In the laboratory, CsMgF3 (R-3m, 9R) shows a unit cell of a = 6.16 Å, c = 22.13 Å.

According to lab measurements, Cr (α, bcc, Pd-containing alloy, lattice constant unchanged from pure Cr) has a unit cell of a = 2.89 Å.

According to lab measurements, CoSb (P63/mmc, NiAs type) has a unit cell of a = 3.874 Å, c = 5.198 Å.

In the laboratory, NaAuCl4(H2O)2 (orthorhombic) shows a unit cell of a = 12.818 Å, b = 7.067 Å, c = 8.993 Å.

In the laboratory, GdSi2 (I41/amd, ThSi2 type, along c) shows a unit cell of c = 13.61 Å.

According to lab measurements, Y3Al5O12 has a unit cell of a = 12.016 Å.

According to lab measurements, Au0.68Cu0.12In0.20 (P63/mmc, powder, hcp ζ, quenched from 475 °C, 303 K) has a unit cell of a = 2.887 Å, c = 4.741 Å.

According to lab measurements, Yb3O(OH)5Cl2 (Y3O(OH)5Cl2 type) has a unit cell of a = 13.108 Å.

In the laboratory, CoNiSb (hP6) shows a unit cell of a = 4 Å.

According to lab measurements, AlCu4 (cubic P) has a unit cell of a = 6.26 Å.

According to lab measurements, CaAl2Si2O8(H2O)4 (gismondine) has a unit cell of c = 9.843 Å.

According to lab measurements, LiF (rock-salt) has a unit cell of a = 4.025 Å.

In the laboratory, Al2O3 (P63/mmc, χ) shows a unit cell of a = 5.63 Å.

In the laboratory, Ti(ClO4)4 (monoclinic, 173 K) shows a unit cell of a = 12.451 Å, b = 7.814 Å, c = 12.826 Å.

According to lab measurements, FeO(OH) (δ (feroxyhyte)) has a unit cell of a = 2.93 Å, c = 4.6 Å.

According to lab measurements, Ru2FeSi (Heusler, L21/B2, L21 and B2 order coexist, 298 K) has a unit cell of a = 5.865 Å.

According to lab measurements, CePt3 (Fd-3m, C15, arc-melted alloy of nominal RE:Pt 1:3) has a unit cell of a = 7.665 Å.

In the laboratory, WO2 (powder, after spark plasma sintering) shows a unit cell of a = 5.575 Å, b = 4.9 Å, c = 5.663 Å.

According to lab measurements, PbTe (Fm-3m, cubic) has a unit cell of a = 6.5 Å.

According to lab measurements, Ca3(OH)4(OCl)2 (hexagonal) has a unit cell of a = 6.32 Å, c = 6.56 Å.

According to lab measurements, LaHg2 (P6/mmm, C32) has a unit cell of a = 4.95 Å, c = 3.63 Å.

According to lab measurements, Rb2KC60 (fcc, sample 2 of 2, same nominal composition) has a unit cell of a = 14.364 Å.

According to lab measurements, CuPb(TeO3)2 (choloalite) has a unit cell of a = 12.52 Å.

According to lab measurements, Pd17.5Cd82.5 (γ, D8_1-3) has a unit cell of a = 9.94 Å.

In the laboratory, Au2Pb (cubic) shows a unit cell of a = 7.926 Å.

According to lab measurements, AlBr3 (P21/a setting) has a unit cell of a = 10.22 Å, b = 7.1 Å, c = 7.49 Å.

According to lab measurements, Fe2F5(H2O)2 (inverse weberite, 298 K) has a unit cell of a = 7.489 Å.

According to lab measurements, ZrSe2 has a unit cell of a = 3.771 Å, c = 6.129 Å.

In the laboratory, LiNi0.8Co0.1Mn0.1O2 (R-3m, powder, α-NaFeO2 type) shows a unit cell of a = 2.872 Å, c = 14.198 Å.

In the laboratory, TlO1.52 (Ia-3, cubic, D5_3 type) shows a unit cell of a = 10.54 Å.

According to lab measurements, Ag2.7In3.1Te6 (I-42d, polycrystal, chalcopyrite) has a unit cell of c = 12.58 Å.

According to lab measurements, Cu6Fe2S8Sn (P-4m2, mawsonite) has a unit cell of a = 7.603 Å, c = 5.358 Å.